Measurements on Te (silver-white form) yield a melting point of 450 °C.

By experiment, one obtains for K3Bi (P63/mmc, Na3As type) a melting point of 671 °C.

By experiment, one obtains for Nb a melting point of 2463 °C.

Measurements on Na2S (99.1% pure) yield a melting point of 1175 °C.

By experiment, one obtains for In a melting point of 157 °C.

Measurements on LiBH4 (hexagonal, approximate) yield a melting point of 270 °C.

By experiment, one obtains for CeBr3 a melting point of 732 °C.

Measurements on P2O4 (rhombohedral) yield a melting point of 100 °C.